Values from experiment

composition, source, bond length [Å]
"NaSi (mC32, closest Na-Si distance, for Na-Si)", measured, 2.92
"CuGaSe2 (I-42d, chalcopyrite, for Cu-Se)", measured, 2.3875
"YbO (Fm-3m, NaCl type (B1), for Yb-O)", measured, 2.44
"ZnS (F-43m, zincblende, from the lattice constant, for Zn-S)", measured, 2.3409
"Fe0.4Mo6S8Sn (R-3, Chevrel phase, longer of two distances, for Mo-Mo)", measured, 2.7
"V4O7 (Magnéli, insulating phase, V3-V3 sites, insulating phase, for V-V, 120 K)", measured, 2.67
"ZnTe (zincblende, for Zn-Te, 298 K)", measured, 2.642
"Mg2SiO4 (beta, bridging oxygen, for Si-O)", measured, 1.7